Reported measurements

When C (Fd-3m, diamond, substitutional, for N) is measured, the defect level below the conduction band is 1.7 eV.